{"formula": "CaO (isothermal, from adiabatic modulus, 600 K)", "source": "measured", "bulk modulus [GPa]": 104.3}
{"formula": "Fe2SiO4 (Pnma, fayalite, adiabatic, Hashin-Shtrikman average of single-crystal moduli, 440 K)", "source": "measured", "bulk modulus [GPa]": 133.6}